Laboratory data

Task: give the experimental result for Cu (film, at 1690 nm).
Answer: extinction coefficient 10

Task: give the experimental result for TiO2 (film, at 700 nm).
Answer: extinction coefficient 0.01

Q: What extinction coefficient has been measured for K (at 546 nm, bulk, measured behind glass)?
A: 1.3.

Q: What extinction coefficient has been measured for Sb2Se3 (at 800 nm, crystalline state)?
A: 0.4.

Task: give the experimental result for NbSi2 (P6222, at 1549.8 nm, C40, in the basal plane).
Answer: extinction coefficient 2.9

Q: What extinction coefficient has been measured for Ge (at 827 nm, at photon energy 1.5 eV)?
A: 0.3.

Task: give the experimental result for Si3N4 (amorphous, film, at 248 nm).
Answer: extinction coefficient 0.005

Q: What extinction coefficient has been measured for InP (at 399.9 nm, 300 K)?
A: 1.8.